- ZrC (Fm-3m, NaCl type (B1)): unit cell (experimental) a = 4.686 Å
- Zr2Ga (I4/mcm, CuAl2 type): unit cell (experimental) a = 6.712 Å, c = 5.443 Å
- MgCsPO4 (NH4LiSO4-type framework): unit cell (experimental) a = 8.935 Å, b = 5.526 Å, c = 9.646 Å
- CsIO3 (Pm-3m, perovskite): unit cell (experimental) a = 4.66 Å
- Ho7NiI12 (R-3, 293 K): unit cell (experimental) a = 15.305 Å, c = 10.743 Å
- Li3N: unit cell (experimental) a = 3.658 Å, c = 3.882 Å
- Sm2Fe17N2.9 (R-3m, Th2Zn17 type): unit cell (experimental) a = 8.74 Å, c = 12.7 Å
- XeFRuF6 (monoclinic): unit cell (experimental) a = 7.991 Å, b = 11.086 Å, c = 7.25 Å
- CaB3O3(OH)5(H2O)4 (inyoite): unit cell (experimental) a = 10.65 Å, b = 12.05 Å, c = 8.4 Å
- (Hg0.78Re0.22)Sr2(Nd0.59Ca0.41)Cu2O6.88 (P4/mmm, powder): unit cell (experimental) a = 3.84 Å, c = 11.932 Å
- LaOBr: unit cell (experimental) a = 4.159 Å, c = 7.392 Å
- Ca(H2PO4)2(H2O) (triclinic): unit cell (experimental) b = 11.92 Å